Experimental results

compound & method & ordered moment [μB] \\
\hline
CrCl2 (distorted rutile, for Cr) & experiment & 3.86 \\
KMnF4 (powder, for Mn, 1.6 K) & experiment & 3.06 \\
Pr2Fe17 (same value for all Fe sites, for Fe, 2 K) & experiment & 2.17 \\
CrMnAs (P4/nmm, Cu2Sb type, M(II) site, mainly Mn, for Mn) & experiment & 3.14 \\
URu1.2Re0.8Si2 (I4/mmm, ThCr2Si2 type, for U) & experiment & 0.5 \\
MnAu2 (I4/mmm, tetragonal, for Mn, 290 K) & experiment & 3.04 \\
RbFeBr3 (P63cm, powder, collinear model, one-third of Fe moments zero, for Fe, 1.7 K) & experiment & 2.7 \\
YbBa2Cu3O7 (powder, for Yb, along b) & experiment & 1.44 \\
LaMnO3 (Pnma, orthorhombic, for Mn, 4.2 K) & experiment & 3.7 \\
Er3Cu4Si4 (powder, Er(4e) site, short-range incommensurate order, for Er, 1.5 K) & experiment & 4.4 \\
ErRh4B4 (tetragonal, for Er) & experiment & 5.6 \\
YBa2Cu3O6.4 (in-plane Cu site, for Cu) & experiment & 0.16 \\
Nd2Fe12Si2BH1.9 (P42/mnm, 8j1 site, for Fe, 2 K) & experiment & 3 \\
Cr5S6 (P-31c, Cr IV site, for Cr, 4.2 K) & experiment & 2.75 \\
DyAl2 (Fd-3m, C15, for Dy) & experiment & 9.1 \\
HoCo3B2 (for Co, 4.5 K) & experiment & 0.11 \\
Ni3Mn (Pm-3m, Cu3Au type, ordered, for Mn, 298 K) & experiment & 3.18 \\
HoFeO3 (orthorhombic perovskite, for Fe) & experiment & 4.6 \\
UBi2 (for U, 78 K) & experiment & 2.1 \\
Pr2Co7B3 (P6/mmm, 1b site, for Pr, 2 K) & experiment & 1.7 \\
FeCl3 (R-3, for Fe, 4.2 K) & experiment & 4.3 \\
Nd (one of two listed moments, for Nd, 4.2 K) & experiment & 2.3 \\
Pb2Sr2Tb0.5Ca0.5Cu3O8 (at saturation, superconducting, for Tb) & experiment & 8.8 \\
Nd2Fe13SiBH2.8 (P42/mnm, 16k1 site, for Fe, 2 K) & experiment & 2.4 \\
Ni0.95Mn0.05 (in 20 kOe field, for Ni, 188 K) & experiment & 0.566 \\
Y2Co14B (j1 site, for Co, 4.2 K) & experiment & 1.53 \\
BaNiF4 (approximate; moments along b axis, for Ni) & experiment & 2 \\
CrTiNdO5 (Pbam, for Nd, 1.5 K) & experiment & 2.89 \\
Mn2Sb (Mn(II) site, for Mn, 298 K) & experiment & 2.9 \\
La(Fe0.91Al0.09)13 (Fm-3c, NaZn13 type, FeI site (central atom), for Fe) & experiment & 1.1 \\
Cr2O3 (R-3c, corundum, for Cr) & experiment & 2.76 \\
Mn3Zn0.99N (polycrystal, antiperovskite, M_NTE phase, for Mn, 160 K) & experiment & 2.73 \\